Experiment gives Cu0.205Zn0.1618Sn0.122S0.0928Se0.4185 (film, solar cell absorber on stainless steel, composition by EDX, Tauc plot from EQE) an optical gap of 1.1 eV. Experiment gives SnO2 (film, anodic passive oxide layer) an optical gap of 3.5 eV.